Values from experiment

Task: give the experimental result for AlPO4 (berlinite).
Answer: piezoelectric coefficient e11 -0.27 C/m²